Experimental results

composition, source, Vickers hardness [kgf/mm²]
"Al2O3 (ceramic, α)", lab-measured, 2300